Values from experiment

## Er2PbSe4 (orthorhombic)
Experimental results
unit cell: a = 12.541 Å, b = 4.081 Å, c = 14.865 Å

## GdNi5 (P6/mmm, Zn5Ca type)
Experimental results
unit cell: a = 4.91 Å, c = 3.98 Å

## AgCl (Fm-3m, rock salt, 293 K)
Experimental results
unit cell: a = 5.545 Å

## MnAs (NiAs type)
Experimental results
unit cell: a = 3.72 Å

## Y2Ba4Cu7O15 (247, orthorhombic)
Experimental results
unit cell: a = 3.85 Å, b = 3.87 Å, c = 50.29 Å

## CeSeF (P4/nmm, PbFCl type)
Experimental results
unit cell: a = 4.09 Å, c = 7.15 Å

## Ca3Co3.8Ru0.2O9 (ceramic, misfit-layered, b1 of two misfit sublattices, nominal composition)
Experimental results
unit cell: b = 4.563 Å

## Na4Ca2Al8Si12O40(H2O)14 (gonnardite)
Experimental results
unit cell: a = 13.19 Å, b = 13.32 Å, c = 6.55 Å

## Fe3(SO4)2(OH)5(H2O)2 (R-3m, alunite type)
Experimental results
unit cell: c = 16.93 Å

## CuCrSnSe4 (cubic)
Experimental results
unit cell: a = 10.7 Å

## GaSe (ε)
Experimental results
unit cell: c = 15.919 Å

## Ca8Li8Be24P24O96(H2O)38 (I23, pahasapaite)
Experimental results
unit cell: a = 13.781 Å

## Na0.227K0.004Ca0.769Al1.769Si2.231O8 (powder, transitional anorthite, high (bytownite), natural, annealed at 1050 C)
Experimental results
unit cell: a = 8.17 Å, b = 12.865 Å, c = 14.186 Å

## DyBa2Cu3O6 (tetragonal, oxygen-deficient)
Experimental results
unit cell: a = 3.866 Å, c = 11.783 Å

## Pd0.503Ag0.497 (50 wt% Ag, homogenized, 300 K)
Experimental results
unit cell: a = 3.977 Å

## Rh3Pb2S2 (rhombohedral)
Experimental results
unit cell: c = 13.8 Å